Values from experiment

Researchers measured AsS (pararealgar, calculated from measured cell) and found that its density is 3.5 g/cm³.
Researchers measured Au (initial density of shock-wave sample) and found that its density is 19 g/cm³.
Researchers measured Ag3SbS3 (R3c, hexagonal) and found that its density is 5.8 g/cm³.
When Bi2Te3 (573 K) is measured, the density is 7.6 g/cm³.
When H2O (hexagonal ice, X-ray density, 250 K) is measured, the density is 0.92 g/cm³.
Researchers measured SiO2 (alpha quartz) and found that its density is 2.6 g/cm³.
Researchers measured Pb0.965La0.025Ti0.965Mn0.01O2.9525 (ceramic, tetragonal perovskite, 1.5% porosity, nominal composition) and found that its density is 7.9 g/cm³.
Researchers measured SrSO4 (celestite) and found that its density is 4 g/cm³.
When Ce2(SO4)3(H2O)9 (hexagonal, 298 K) is measured, the density is 2.8 g/cm³.
Researchers measured NH4I3 (298 K) and found that its density is 3.7 g/cm³.
When Ca0.6Na0.8Al2Si3.6O11.2 (labradorite) is measured, the density is 2.7 g/cm³.
When Ag0.970Pd0.030 is measured, the density is 11 g/cm³.